Laboratory data

By experiment, one obtains for Cu (from specific heat at moderately high temperatures, calorimetric) a Debye temperature of 313 K.
By experiment, one obtains for Mg (at T about half the Debye temperature, calorimetric) a Debye temperature of 330 K.
By experiment, one obtains for MgAl2O4 (derived from measured elastic moduli at T, elastic, 1000 K) a Debye temperature of 830 K.
Measurements on Li0.9Mo6O17 (calorimetric) yield a Debye temperature of 410 K.
By experiment, one obtains for C8KH0.8 (graphite intercalation compound, calorimetric) a Debye temperature of 350.3 K.
Measurements on Nb3Sn (Pm-3n, A15, from above Tc) yield a Debye temperature of 270 K.
Measurements on Zn (elastic, 0 K) yield a Debye temperature of 324 K.
Measurements on Na (from specific heat between 1/3 and 2/3 of theta, calorimetric) yield a Debye temperature of 160 K.
By experiment, one obtains for C24K (from low-temperature T^3 term, calorimetric) a Debye temperature of 372.9 K.
By experiment, one obtains for SrF2 a Debye temperature of 380 K.
By experiment, one obtains for Pb (from data near half the Debye temperature, calorimetric) a Debye temperature of 85 K.
By experiment, one obtains for Zn (calorimetric) a Debye temperature of 308 K.
Measurements on Nb0.1Mo0.9 (Im-3m, bcc, calorimetric) yield a Debye temperature of 487.4 K.
Measurements on Li (isotope 6Li, from data near half the Debye temperature, calorimetric) yield a Debye temperature of 367 K.
By experiment, one obtains for ZrSiO4 (I41/amd, zircon, from elastic constants set iii, elastic) a Debye temperature of 725 K.
Measurements on Be (P63/mmc, hcp, elastic, 0 K) yield a Debye temperature of 1462 K.
Measurements on Rb yield a Debye temperature of 56.15 K.
Measurements on As2O5 (for T near half the Debye temperature, calorimetric) yield a Debye temperature of 240 K.
Measurements on Ta yield a Debye temperature of 247 K.
By experiment, one obtains for La1.8Sr0.2CuO4 (calorimetric) a Debye temperature of 396 K.
Measurements on Ti0.27V0.73 (β, derived from measured elastic constants by VRH averaging, elastic) yield a Debye temperature of 369 K.
Measurements on ThN (calorimetric) yield a Debye temperature of 284 K.
By experiment, one obtains for NaCl (calculated from measured elastic constants, elastic) a Debye temperature of 320 K.
By experiment, one obtains for InP (F-43m, zincblende, 0 K) a Debye temperature of 321 K.
By experiment, one obtains for La1.8Sr0.2CuO4 (from T^3 term at 1.5-9 K; oxygen-deficient, O4-δ, calorimetric) a Debye temperature of 376 K.
Measurements on Tl (hexagonal) yield a Debye temperature of 88 K.
By experiment, one obtains for CsCl a Debye temperature of 166 K.
Measurements on Zr (hex) yield a Debye temperature of 250 K.
Measurements on Ar (solid, from T^3 heat capacity below about 4.5 K, calorimetric) yield a Debye temperature of 92 K.
By experiment, one obtains for AgI (300 K) a Debye temperature of 135 K.
Measurements on Pb yield a Debye temperature of 85 K.
Measurements on Mg (from data between half the Debye temperature and the Debye temperature, calorimetric) yield a Debye temperature of 325 K.